By experiment, one obtains for Co(NH3)6Co(CO3)3 (least principal value) a refractive index of 1.6.
Measurements on MgCl2 (at 589 nm, chloromagnesite, anisotropic crystal) yield a refractive index of 1.7.
By experiment, one obtains for Pb3(UO2)6H2(PO4)4O4(H2O)12 (Cmcm, at 589 nm, dewindtite, least principal value) a refractive index of 1.7.
By experiment, one obtains for Pd (at 300 nm) a refractive index of 1.5.
By experiment, one obtains for K2Cr2O7 (at 589 nm, least principal value) a refractive index of 1.7.
By experiment, one obtains for Te (at 10000 nm, along c, 298 K) a refractive index of 6.2.
By experiment, one obtains for ZnSiAs2 (I-42d, at 10000 nm, in the basal plane) a refractive index of 3.2.
By experiment, one obtains for TlGaSe2 (at 633 nm, along [001]) a refractive index of 2.9.